Task: give the experimental result for Ru (293 K).
Answer: density 12.26 g/cm³